Experimental results

Experiment gives CuBr (F-43m, zincblende, exciton Rydberg) an exciton binding energy of 108 meV. Experiment gives Cu2O (n=1 ground state, larger than the 97 meV Rydberg of the excited states) an exciton binding energy of 150 meV. Experiments find that GaSb (direct exciton) has an exciton binding energy of 1.5 meV. Experiments find that Cu2O (Rydberg energy from np series of yellow exciton, 4.2 K) has an exciton binding energy of 92 meV. Experiment gives CuBr (exciton Rydberg energy) an exciton binding energy of 108 meV. Experiments find that GaN (β) has an exciton binding energy of 26 meV. Experiment gives GaN an exciton binding energy of 23 meV. Experiment gives CdSe an exciton binding energy of 15 meV. Experiments find that ZnSiP2 (A' exciton at pseudodirect gap) has an exciton binding energy of 27 meV. Experiments find that InSb (F-43m, zincblende) has an exciton binding energy of 0.5 meV. Experiment gives ZnS (heavy-hole exciton, 1S, 10 K) an exciton binding energy of 38 meV. Experiment gives GaAs (F-43m, zincblende) an exciton binding energy of 4.7 meV. Experiments find that GaN (P63mc, wurtzite, B exciton) has an exciton binding energy of 22 meV. Experiment gives GaN (film, approximate, inferred from exciton-exciton interaction lines at high excitation, 1.8 K) an exciton binding energy of 28 meV. Experiments find that AlSb has an exciton binding energy of 19 meV. Experiment gives AlAs an exciton binding energy of 17 meV. Experiments find that Si (Fd-3m, diamond) has an exciton binding energy of 15 meV. Experiment gives GaN (bulk value) an exciton binding energy of 28 meV. Experiments find that BiI3 has an exciton binding energy of 180 meV. Experiments find that ZnO (B exciton) has an exciton binding energy of 60 meV. Experiments find that ZnO (free exciton, approximate) has an exciton binding energy of 60 meV.